Values from experiment

| compound | unit cell, lab-measured |
|---|---|
| Ni6Co2(CO3)(OH)16(H2O)4 (comblainite) | a = 6.08 Å, c = 45.58 Å |
| Rb0.9V10.2O17.1 (hollandite type, monoclinic I2/m, c unique) | a = 10.895 Å, b = 9.385 Å, c = 2.909 Å |
| Ni3(AsO4)2(H2O)8 (annabergite) | a = 10.142 Å, b = 13.31 Å, c = 4.707 Å |
| AgTaO3 (III, orthorhombic, 293 K) | a = 5.577 Å, b = 3.914 Å, c = 5.542 Å |
| MoC (simple hexagonal) | a = 2.904 Å, c = 2.815 Å |
| Tl2Ba2CuO6 (Tl-2201) | c = 23.24 Å |
| Sm11Hg45 (F-43m, Sm11Cd45 type) | a = 21.651 Å |
| PrP (Fm-3m, NaCl type, structure type probable) | a = 5.86 Å |
| Ca5(PO4)3(OH) (P63/m, hydroxyapatite) | a = 9.424 Å, c = 6.879 Å |
| BiFeO3 (R3c, ceramic, rhombohedral, traces of Bi2Fe4O9) | a = 5.579 Å, c = 13.872 Å |
| Ca(UO2)(UOOH)(SiO4)(SiO3OH)(H2O)4 (beta-uranophane) | a = 13.898 Å, b = 15.394 Å, c = 6.609 Å |
| CaHAsO4(H2O)2 (pharmacolite) | a = 6.01 Å, b = 15.43 Å, c = 6.3 Å |
| Ga3Lu5 (P63/mcm, Mn5Si3 type) | a = 8.381 Å |
| PbBi2Nb2O9 | a = 5.481 Å, b = 5.479 Å, c = 25.416 Å |
| ErSI (hexagonal) | a = 10.61 Å, c = 4.13 Å |
| KClO3 (monoclinic) | a = 4.655 Å, b = 5.591 Å, c = 7.101 Å |
| PrCo2Ga (PrCo2Ga type) | a = 5.021 Å, b = 4.043 Å, c = 6.86 Å |
| Eu1.90Ce0.10Cu0.99Ni0.01O4 (I4/mmm, ceramic, T' structure) | a = 3.905 Å |
| Ni10P3Sn (powder, T1, Ni10P3Sn type) | a = 7.675 Å |
| Ca2NaHSi3O9 (pectolite, 298 K) | a = 7.99 Å, b = 7.04 Å, c = 7.02 Å |
| MnSe2 (Pa-3, pyrite) | a = 6.42 Å |
| Li3N (hexagonal) | a = 3.665 Å, c = 3.89 Å |
| CsSc(SO4)2(H2O)12 (Pa-3, powder, alum, 258 K) | a = 12.51 Å |
| Zn2Cd2F6S (cubic structure) | a = 10.67 Å |
| PbSc0.5667W0.2833Zr0.15O3 (Fm-3m, powder, perovskite, B-site ordered, doubled perovskite cell; temperature not stated (20 K or 290 K)) | a = 8.164 Å |
| Cu3Al (Fm-3m, Fe3Al type (D0_3)) | a = 5.832 Å |
| Na2Ca(SO4)2 (glauberite) | a = 10.16 Å, b = 8.33 Å, c = 8.55 Å |
| Li2ZrF6 (P-31m, hexagonal) | a = 4.973 Å, c = 4.658 Å |
| Pb3Zn3(TeO6)(AsO4)(OH)3 (P6/mmm, dugganite) | a = 8.472 Å, c = 5.208 Å |
| HgTe (F-43m, zincblende, 300 K) | a = 6.456 Å |
| FeTe2 (frohbergite) | a = 5.29 Å, b = 6.27 Å, c = 3.86 Å |
| SiO2 (cristobalite, cubic) | a = 7.18 Å |